## TmSe0.32Te0.68 (semiconductor to intermediate-valent metal, continuous valence transition)
Measured results
transition pressure: 1.54 GPa

## AlAs (F-43m, zincblende, to NiAs structure, equilibrium)
Measured results
transition pressure: 7 GPa

## Ba (incommensurate host/guest tI10.8 (Ba-IV), to hcp (Ba-V), 298 K)
Measured results
transition pressure: 45 GPa

## Pb5Ge3O11 (to amorphous, irreversible, metastable amorphization)
Measured results
transition pressure: 14.6 GPa

## Mn2O3 (Ia-3, bixbyite, to ε-Mn2O3, R-3c, 1100 K)
Measured results
transition pressure: 13 GPa

## V (Im-3m, bcc, to rhombohedral, no pressure medium, nonhydrostatic)
Measured results
transition pressure: 69 GPa

## AgI (I, to III, 485.5 K)
Measured results
transition pressure: 0.6374 GPa

## Ga (I4/mmm, tI2 (In type), to fcc (cF4, Cu type), 298 K)
Measured results
transition pressure: 120 GPa

## ZnCu3(OH)6Cl2 (herbertsmithite, rhombohedral, to monoclinic, approximate, hydrostatic pressure)
Measured results
transition pressure: 8 GPa

## ZnSe (F-43m, zincblende, to rocksalt structure, approximate)
Measured results
transition pressure: 13 GPa

## H2O (ice III, to ice V, at triple point with liquid, 256.15 K)
Measured results
transition pressure: 0.353 GPa

## O2 (Fmmm, δ, to monoclinic ε phase)
Measured results
transition pressure: 8 GPa

## CuFeS2 (I-42d, chalcopyrite, first-order, about 10% volume reduction, 298 K)
Measured results
transition pressure: 6.5 GPa

## Nd (hP3, to mS4)
Measured results
transition pressure: 75 GPa

## Ba (P63/mmc, Ba II, hexagonal close-packed, to incommensurate host-guest Ba IV)
Measured results
transition pressure: 12.6 GPa

## KBH4 (Fm-3m, cubic NaCl-type, to tetragonal, approximate)
Measured results
transition pressure: 4 GPa

## Sr (mC12 (Sr-IV), to incommensurate host/guest tI10.8 (Sr-V), 298 K)
Measured results
transition pressure: 46.3 GPa

## CaMg(CO3)2 (dolomite-II, to triclinic dolomite-III, on compression)
Measured results
transition pressure: 35 GPa

## PbTiO3 (tetragonal, to cubic, approximate)
Measured results
transition pressure: 11 GPa

## InTaO4 (P2/c, wolframite, onset, to high-pressure phase, on compression)
Measured results
transition pressure: 13 GPa

## SrO (Fm-3m, B1, to B2 structure)
Measured results
transition pressure: 36 GPa

## Hg (γ, to hcp δ-Hg)
Measured results
transition pressure: 37 GPa

## Mg2SiO4 (α (olivine), to β (modified spinel), 1673 K)
Measured results
transition pressure: 14.3 GPa

## I2 (Cmce, orthorhombic Cmca, to bco iodine-II)
Measured results
transition pressure: 21 GPa

## Sb2O3 (Fd-3m, senarmontite, to valentinite, 298 K)
Measured results
transition pressure: 0.98067 GPa

## Tl (II, to Tl III, 298 K)
Measured results
transition pressure: 3.68 GPa

## ThP (Fm-3m, NaCl type, to CsCl type)
Measured results
transition pressure: 30 GPa

## Zn0.888Be0.112Se (F-43m, zinc blende, to metallic rock salt, onset on loading)
Measured results
transition pressure: 19.5 GPa

## BaTiO3 (P4mm, tetragonal, to cubic perovskite, approximate, 300 K)
Measured results
transition pressure: 2 GPa

## Cd0.55Mn0.45Te (F-43m, powder, zincblende, to rocksalt (B1))
Measured results
transition pressure: 2.7 GPa

## SiC (F-43m, 3C (zinc-blende, B3), to rocksalt (B1), laser-heated)
Measured results
transition pressure: 62.4 GPa

## Gd (volume-collapse transition)
Measured results
transition pressure: 59 GPa